Laboratory data

Li (0 K) by measurement -> cohesive energy 1.63 eV per atom
CaI2 by measurement -> cohesive energy 3.18 eV per atom
K by measurement -> cohesive energy 0.931 eV per atom
Ni3S2 by measurement -> cohesive energy 4.3 eV per atom